Q: What defect level above the valence band has been measured for ZnSe (acceptor, Ag-implanted, depth from TSC peak temperature, for Ag)?
A: 0.5 eV.

Task: give the experimental result for C (diamond, acceptor, low doping, for B).
Answer: defect level above the valence band 0.37 eV

Q: What defect level above the valence band has been measured for SiC (P63mc, 6H, deep centre, yellow emission, for boron-related D-centre)?
A: 0.58 eV.

Q: What defect level above the valence band has been measured for Ge (acceptor, for Mn)?
A: 0.42 eV.

Task: give the experimental result for Si (acceptor, ground state, for In).
Answer: defect level above the valence band 0.15 eV

Task: give the experimental result for TiO2 (acceptor, quadruply ionised vacancy, for Ti vacancy).
Answer: defect level above the valence band 1.1 eV

Task: give the experimental result for Si (acceptor, for thallium-carbon pair (X-center)).
Answer: defect level above the valence band 0.18 eV

Task: give the experimental result for GaN (acceptor, approximate, for Ga vacancy).
Answer: defect level above the valence band 1 eV